As measured, NiFe2O4 (spinel) is found to have a density of 5.37 g/cm³.
As measured, B (β-rhombohedral, grown with N2, under 0.2 wt% N) is found to have a density of 2.34 g/cm³.
Bi4Si3O12 (eulytite, specific gravity, 298 K) was studied experimentally, and its density equals 6.6 g/cm³.
Cu3AsS4 (I-42m, luzonite, calculated from lattice constants) was studied experimentally, and its density equals 4.438 g/cm³.
As measured, Cu7.82SiS5.82Br0.18 (cubic, calculated from X-ray cell) is found to have a density of 5.093 g/cm³.
Ni(OH)2 (P-3m1, β) was studied experimentally, and its density equals 3.948 g/cm³.
As measured, Ti2N is found to have a density of 4.913 g/cm³.
As measured, Pr2(SO4)3 (C2/c) is found to have a density of 3.72 g/cm³.
As measured, SrPd2 (Fd-3m, Cu2Mg type (C15)) is found to have a density of 8.474 g/cm³.
Sn (polycrystal, cast, specific gravity) was studied experimentally, and its density equals 7.29 g/cm³.
As measured, LiAlSi4O10 (petalite, 298 K) is found to have a density of 2.391 g/cm³.
V2S3 (monoclinic) was studied experimentally, and its density equals 4.7 g/cm³.
Ca (Fm-3m, fcc) was studied experimentally, and its density equals 1.54 g/cm³.
As measured, CuInSe2 is found to have a density of 5.77 g/cm³.
BaMn8O16 (hollandite) was studied experimentally, and its density equals 4.95 g/cm³.
As measured, P2O5 (M (rhombohedral), 78 K) is found to have a density of 2.379 g/cm³.
ZrB12 was studied experimentally, and its density equals 3.6 g/cm³.
BaAl2Si2O8 (celsian, monoclinic) was studied experimentally, and its density equals 3.37 g/cm³.
As measured, CaFe3Si2O8(OH) (Pnma, ilvaite) is found to have a density of 4.1 g/cm³.
As measured, LuFeO3 (Pnma, X-ray density) is found to have a density of 8.46 g/cm³.
Gd3Ga5O12 (Ia-3d, ceramic, garnet, Cr, Ce-doped) was studied experimentally, and its density equals 7.09 g/cm³.
GeO2 (hexagonal, 298 K) was studied experimentally, and its density equals 4.25 g/cm³.
P (metallic, 273 K) was studied experimentally, and its density equals 2.34 g/cm³.
Al2O3 (alumina) was studied experimentally, and its density equals 3.9 g/cm³.
Nb (initial density of shock samples) was studied experimentally, and its density equals 8.586 g/cm³.
Y (hexagonal) was studied experimentally, and its density equals 4.472 g/cm³.
As measured, Cu2MgSn3S8 (powder, cubic, calculated from lattice parameters) is found to have a density of 4.49 g/cm³.
As measured, Cs2CdGe3Se8 (orthorhombic, X-ray density) is found to have a density of 4.683 g/cm³.
Ca(IO3)2(H2O) was studied experimentally, and its density equals 4.25 g/cm³.
As measured, ZnSe(N2H4) (hexagonal, calculated from lattice parameters) is found to have a density of 2.66 g/cm³.
As measured, CaMgAl(PO4)2(OH)(H2O)4 (Pbca, overite, measured specific gravity) is found to have a density of 2.53 g/cm³.
BaNi0.5U0.5O3 (perovskite, from unit-cell volume) was studied experimentally, and its density equals 7.651 g/cm³.